Mg3N2 has a wider forbidden gap (2.8 eV) than Mg3Sb2 (0.82 eV).